Reported measurements

composition	melting point (experimental) [K]
SiC (6H)	3070
BaSiO3	1875
TiBe12 (I4/mmm, D2b)	1823
LiNbO3 (congruent, non-stoichiometric composition)	1530
P3N3Cl6 (cyclic trimer)	385.8
Th (bcc)	2028
CeSn3 (fcc)	1435
Sb2Te3 (R-3m, tetradymite)	895